compound	Debye temperature (experimental) [K]
NH4I (Fm-3m, NaCl type, elastic)	119
AgGaTe2 (I-42d, chalcopyrite, 0 K value, calorimetric)	182
Hf (hexagonal)	213
Ca (fitted to heat capacity near half the Dulong-Petit value, calorimetric)	230
InAs (bulk value)	249
BaO (Fm-3m, rock salt, from very high temperature heat capacity, calorimetric)	370
Ni (mostly from low-temperature calorimetry)	450
Pu0.95Al0.05 (Fm-3m, δ, elastic)	132
MgSiO3	710
Ni3Al (Leibfried method, elastic)	438
BN (F-43m, cubic, zinc blende)	1730
RbCl (Fm-3m, NaCl structure, near 0 K, elastic, 0 K)	169
NaCl (derived from measured elastic moduli at T, elastic, 750 K)	264
CaF2 (fluorite)	470
Ne (solid, limit T to 0 K, calorimetric)	75
Nb0.25V0.75 (calorimetric)	319
KBr (from elastic constants measured near 0 K, elastic)	173
Sc (low-temperature value)	359
GaAs (calorimetric, 100 K)	353
Hf (P63/mmc, hcp, calorimetric)	210
Cr2O3 (measured at about half the Debye temperature)	600
Sn (low-temperature limit, calorimetric)	199
Th (low-temperature limit (0 K))	165
Y (calorimetric)	248
Lu (low-temperature limit, calorimetric)	183
Na (calorimetric, 298 K)	155
MgO (Fm-3m, periclase, elastic, 298 K)	941
C (diamond, low-temperature T^3 region, calorimetric)	2230
B (R-3m, β-rhombohedral, 0 K)	1300
Ar (fcc, mean value)	85
AlAs	416
VO2 (semiconducting (low-temperature), calorimetric, 150 to 300 K)	750